Experimental results

KAlSi3O8 (microcline, printed as specific gravity) by measurement -> density 2.56 g/cm³
ZnS (P63mc, wurtzite, specific gravity) by measurement -> density 4 g/cm³
BaFBr (Eu-doped phosphor) by measurement -> density 5.1 g/cm³
Nb5Si3 by measurement -> density 7.16 g/cm³
CuO (tenorite, mineral specific gravity) by measurement -> density 6.5 g/cm³
CuAl2 by measurement -> density 4.36 g/cm³
ZrB12 (cubic) by measurement -> density 3.7 g/cm³
Ca3N2 (cubic) by measurement -> density 2.63 g/cm³
MnWO4 (P2/c, huebnerite, calculated from unit cell) by measurement -> density 7.265 g/cm³
Cs2Th(NO3)6 by measurement -> density 3.642 g/cm³
CaMgSiO4 (Pnma, monticellite (olivine), 298 K) by measurement -> density 3.116 g/cm³
Ni0.78Cr0.22 (Chromel A, composition converted from weight percent) by measurement -> density 8.4 g/cm³
CaSiO3 (triclinic) by measurement -> density 2.905 g/cm³
Al(SO4)F(H2O)5 (Pbca, khademite, X-ray density) by measurement -> density 1.942 g/cm³
Fe2P by measurement -> density 6.85 g/cm³
Nd2Pb4Se7 (cubic) by measurement -> density 7.98 g/cm³